Reported measurements

formula & method & transverse speed of sound [m/s] \\
\hline
TeO2 (paratellurite, polarised along [1-10], along [110]) & experiment & 616 \\
BaSO4 (Pnma, barite, isotropic average, natural mineral) & experiment & 2260 \\
H2O (ice) & experiment & 1957 \\
SiO2 (quartz, polarised parallel to X, along BC cut normal) & experiment & 5105 \\